Bandgap
- lithium gallium selenide (LiGaSe2): 3.57 eV
- copper gallium ditelluride (CuGaTe2): 1.23 eV
- PbGa4S7: 3.08 eV
- Ga1.04In0.96P2: 1.9 eV
- GaMo3: 0 eV
- Bi2GaNbO7: 2.75 eV